Laboratory data

| composition | thermal conductivity [W/(m K)], experimental |
|---|---|
| InAs (300 K) | 29 |
| Ta (3000 K) | 67 |
| Nb (bcc, 373 K) | 54 |
| Bi (in the basal plane, 273 K) | 11 |